Measured properties

## SmFeAsO0.78H0.22 (P4/nmm, ZrCuSiAs type)
Measured results
superconducting temperature: 56 K

## ZrN
Measured results
superconducting temperature: 9.8 K

## Pt (powder, only powdered Pt superconducts)
Measured results
superconducting temperature: 0.0019 K

## Y2O2Bi (I4/mmm, polycrystal, nominal x = 1.6 sample)
Measured results
superconducting temperature: 2.04 K